Dy (P63/mmc, hcp) was studied experimentally, and its Vickers hardness equals 42 kgf/mm².
As measured, Tm (P63/mmc, hcp) is found to have a Vickers hardness of 48 kgf/mm².